Experimental results

Task: give the experimental result for LiNO3(H2O)3 (298 K).
Answer: standard entropy 223.4 J/(mol K)

Q: What standard entropy has been measured for MgCl2(H2O) (298 K)?
A: 137 J/(mol K).

Task: give the experimental result for CdTiO3 (hexagonal, 298 K).
Answer: standard entropy 104.6 J/(mol K)

Q: What standard entropy has been measured for Sn (β, 298 K)?
A: 51.55 J/(mol K).

Task: give the experimental result for GaP (F-43m, zincblende, 298 K).
Answer: standard entropy 54.89 J/(mol K)

Q: What standard entropy has been measured for V2O5 (298 K)?
A: 132 J/(mol K).

Q: What standard entropy has been measured for Ca2B2O5 (α, 298 K)?
A: 145.2 J/(mol K).

Task: give the experimental result for MgSO4(H2O)6 (C2/c, monoclinic, 298 K).
Answer: standard entropy 352 J/(mol K)

Q: What standard entropy has been measured for CaTiO3 (298 K)?
A: 93.7 J/(mol K).

Task: give the experimental result for RbBr (298 K).
Answer: standard entropy 108 J/(mol K)

Q: What standard entropy has been measured for ZrO2 (α, 298 K)?
A: 50.71 J/(mol K).

Task: give the experimental result for Co3S4 (298 K).
Answer: standard entropy 184.6 J/(mol K)